Experiments find that PbEr0.5Nb0.5O3 (ceramic, approximate value, 298 K) has a static permittivity of 100.
Experiment gives Pb5(PO4)3Cl (pyromorphite, at 75 cm wavelength, along c) a static permittivity of 90.5.
Experiment gives BaTiO3 (tetragonal perovskite, single-domain, constant stress, along c, 298 K) a static permittivity of 200.
Experiments find that Na0.95Ca0.05Al1.05Si2.95O8 (albite, at radio frequency) has a static permittivity of 5.57.
Experiments find that Li2WO4 (ceramic, microwave frequency, sintered at 640 C) has a static permittivity of 5.5.
Experiment gives Pb0.75Ca0.25TiO3 (ceramic, poled, constant stress, perpendicular to poling axis, 298 K) a static permittivity of 158.
Experiments find that SrCO3 (at 0.2 MHz, 291 K) has a static permittivity of 8.85.
Experiments find that LiF (10^2-10^10 Hz, 298 K) has a static permittivity of 9.
Experiments find that CaCO3 (R-3c, calcite, field parallel to cleavage, 100 Hz to 10 MHz) has a static permittivity of 7.6.
Experiment gives MgSiO3 (silicate formed by annealing MgO film on Si) a static permittivity of 6.6.
Experiments find that Ba2.625Pb1.125Sm9.5Ti18O54 (ceramic, at microwave frequency) has a static permittivity of 88.
Experiments find that InP (at high frequency) has a static permittivity of 12.4.
Experiments find that BaTiO3 (tetragonal (4mm), unclamped, along c) has a static permittivity of 168.
Experiments find that BaTiO3 (tetragonal, along a) has a static permittivity of 3600.
Experiment gives BaTiO3 (constant stress, [111]-poled, engineered domains, domain size 100 um, along [111]) a static permittivity of 1984.
Experiments find that Y2O3 (approximate value) has a static permittivity of 15.
Experiment gives SiO2 (point group 32, along c) a static permittivity of 4.3.
Experiments find that ZnO (P63mc, wurtzite, in the basal plane) has a static permittivity of 8.33.
Experiment gives MgO (at 100 Hz-100 MHz, 298 K) a static permittivity of 9.65.
Experiment gives KH2PO4 (low frequency, in the basal plane) a static permittivity of 42.
Experiment gives Li2Mg3ZrO6 (ceramic, at microwave frequency) a static permittivity of 12.6.
Experiments find that TiO2 (P42/mnm, rutile, at 1 MHz, along c, 298 K) has a static permittivity of 175.
Experiments find that SiC (6H, at 1-100 kHz, 20 K) has a static permittivity of 10.2.
Experiment gives Ba3MgTa2O9 (ceramic, complex perovskite, microwave frequency, undoped, sintered 1600 C) a static permittivity of 24.